Values from experiment

In the laboratory, MgO (isothermal, third-order Birch-Murnaghan fit, 300 K) shows a bulk modulus of 153 GPa.
According to lab measurements, Fe (isothermal, 298 K) has a bulk modulus of 160 GPa.